Experimental results

Measurements on Pb (fcc) yield a Grüneisen parameter of 2.73.
Measurements on W yield a Grüneisen parameter of 1.55.
Measurements on Al (Fm-3m, fcc) yield a Grüneisen parameter of 2.41.
Measurements on Er (P63/mmc, hcp) yield a Grüneisen parameter of 0.88.
By experiment, one obtains for U (at normal volume (V/V0 = 1)) a Grüneisen parameter of 1.83.
By experiment, one obtains for SrF2 a Grüneisen parameter of 1.3.
Measurements on CdI2 (P-3m1, CdI2 type, from expansion, Hill bulk modulus and heat capacity, 298 K) yield a Grüneisen parameter of 1.664.
Measurements on CaWO4 (tetragonal, Hill average of single-crystal elastic constants, 293 K) yield a Grüneisen parameter of 1.248.
By experiment, one obtains for Pt a Grüneisen parameter of 2.54.
Measurements on Mg2SiO4 (Pnma, forsterite, 1000 K) yield a Grüneisen parameter of 1.12.
Measurements on Pb (from measured expansion, compressibility, heat capacity, 298 K) yield a Grüneisen parameter of 2.73.
Measurements on Cu (ambient pressure, from expansion, sound speed and Cp, 298 K) yield a Grüneisen parameter of 2.02.
By experiment, one obtains for N2 (Pa-3, α, 10 K) a Grüneisen parameter of 2.44.
Measurements on SiO2 (quartz, thermal Grüneisen parameter) yield a Grüneisen parameter of 0.667.
By experiment, one obtains for NaCl (high-temperature harmonic limit, corrected to fixed volume) a Grüneisen parameter of 1.56.
Measurements on NaBr (Fm-3m, rock salt, 295 K) yield a Grüneisen parameter of 1.733.
Measurements on Al (from measured expansion, compressibility, heat capacity, 298 K) yield a Grüneisen parameter of 2.17.
Measurements on CaF2 (345 K) yield a Grüneisen parameter of 1.89.
By experiment, one obtains for SrTiO3 (thermodynamic gamma) a Grüneisen parameter of 1.63.
By experiment, one obtains for CO2 (Pa-3, 10 K) a Grüneisen parameter of 2.1.
Measurements on EuF2 (298 K) yield a Grüneisen parameter of 1.17.
Measurements on Pb (derived from expansion, compressibility and heat capacity) yield a Grüneisen parameter of 2.73.
By experiment, one obtains for KI (298 K) a Grüneisen parameter of 1.63.
Measurements on Ar (solid, free-standing crystal, 71 K) yield a Grüneisen parameter of 2.74.
Measurements on SiO2 (α-quartz, 298 K) yield a Grüneisen parameter of 0.69.
Measurements on NaCl (at the Debye temperature) yield a Grüneisen parameter of 1.57.
By experiment, one obtains for CaF2 (from thermal expansion, bulk modulus and specific heat) a Grüneisen parameter of 1.74.
Measurements on NaF (Fm-3m, rock salt, from expansion, bulk modulus, heat capacity, 298 K) yield a Grüneisen parameter of 1.505.
Measurements on Pb (293 K) yield a Grüneisen parameter of 2.77.
Measurements on KBr (lattice part, limit T near 0 K, as -dlnTheta0/dlnV) yield a Grüneisen parameter of 0.3.
Measurements on FeS2 (derived from expansion, compressibility and heat capacity) yield a Grüneisen parameter of 1.47.
Measurements on Fe2O3 (hematite, 298 K) yield a Grüneisen parameter of 1.99.